Laboratory data

Measurements on Cs8Mo30Se32 (R-3, within Mo(4) triangle, for Mo-Mo) yield a bond length of 2.637 Å. Measurements on Na2Pd(CN)4(H2O)3 (ion 2, C4 site, uncorrected for thermal motion, for Pd-C) yield a bond length of 1.981 Å. Measurements on TlBa1.9(Ca0.95Tl0.05)2Cu3O9 (P4/mmm, Tl-1223, apical oxygen, displaced Tl site, for Tl-O, 298 K) yield a bond length of 2.06 Å. By experiment, one obtains for Ni (extrapolated to 0 K, for Ni-Ni, 0 K) a bond length of 2.49 Å. By experiment, one obtains for Cs (Im-3m, bcc, for Cs-Cs, 263 K) a bond length of 5.32 Å. Measurements on V7S8 (P3221, eliopoulosite, mean of V3 octahedron, natural crystal with minor Ni, Fe, for V-S) yield a bond length of 2.418 Å. By experiment, one obtains for Au (cubic close-packed, for Au-Au) a bond length of 2.88 Å. By experiment, one obtains for Tl2Se (tetragonal, shortest Tl-Tl distance, between sheets of double layer, for Tl-Tl) a bond length of 3.25 Å. Measurements on La0.85Sr0.15FeO3 (orthorhombic perovskite, Fe-O1 bond, for Fe-O) yield a bond length of 1.9825 Å. Measurements on SiO2 (P42/mnm, stishovite, mean, octahedral Si, for Si-O) yield a bond length of 1.778 Å. Measurements on Be3N2 (β, shortest, Be(1)-N(2), for Be-N) yield a bond length of 1.64 Å. Measurements on SiP2O7 (A(I), mean, octahedral Si, for Si-O) yield a bond length of 1.75 Å. By experiment, one obtains for KO2 (α, tetragonal, for K-O) a bond length of 2.71 Å. Measurements on NiO (Fm-3m, NaCl type, nearest cation-cation distance, for Ni-Ni) yield a bond length of 2.95 Å. Measurements on CuO (tenorite, two of four square-planar bonds, for Cu-O) yield a bond length of 1.95 Å. Measurements on MgO (Fm-3m, rock-salt, for Mg-O) yield a bond length of 2.101 Å. By experiment, one obtains for Be (hcp, for Be-Be) a bond length of 2.22 Å. By experiment, one obtains for La2CuO4 (in-plane, within CuO2 sheet, for Cu-O) a bond length of 1.905 Å. By experiment, one obtains for InNi2 (P63/mmc, InNi2 type, hP6, for In-Ni) a bond length of 2.41 Å. Measurements on Ag3NSeO3 (for Se-O) yield a bond length of 1.67 Å. By experiment, one obtains for SiO2 (rutile type, four of the six M-X bonds, for Si-O) a bond length of 1.757 Å. By experiment, one obtains for Sn (α, diamond structure, for Sn-Sn) a bond length of 2.8 Å. Measurements on N3P3Br6 (ring bond, for P-N) yield a bond length of 1.576 Å. Measurements on K1.24Lu3Nb6Cl15O6 (mean, inner O ligand, for Nb-O) yield a bond length of 2.004 Å.